As measured, MgCO3 (magnesite, calculated density) is found to have a density of 3.009 g/cm³.

As measured, Pt(NH3)2Cl2 (P21/c) is found to have a density of 3.8 g/cm³.

As measured, Cu (printed as relative density) is found to have a density of 8.9 g/cm³.

Pb5Sb4S11 (boulangerite) was studied experimentally, and its density equals 6 g/cm³.

As measured, Mo3P (tetragonal) is found to have a density of 9.14 g/cm³.

As measured, In (I4/mmm, tetragonal, calculated from X-ray cell) is found to have a density of 7.286 g/cm³.

As measured, Mg(NO3)2(H2O)2 is found to have a density of 2.03 g/cm³.

Ag0.93Cu1.07S (II, hexagonal, 373 K) was studied experimentally, and its density equals 6.316 g/cm³.

As measured, BiTeBr is found to have a density of 6.65 g/cm³.

Cr (commercial chromium metal) was studied experimentally, and its density equals 7.19 g/cm³.

SmFe11Ti (I4/mmm, ThMn12 type, theoretical density from lattice constants) was studied experimentally, and its density equals 7.6785 g/cm³.

As measured, Pb2SiO4 (amorphous) is found to have a density of 7.1 g/cm³.

Cs2S5 (P212121, orthorhombic) was studied experimentally, and its density equals 3.15 g/cm³.

As measured, Al2SiO5 (kyanite, specific gravity) is found to have a density of 3.6 g/cm³.

As measured, Si (Fd-3m, diamond, theoretical (fully dense)) is found to have a density of 2.34 g/cm³.

Ge was studied experimentally, and its density equals 5.291 g/cm³.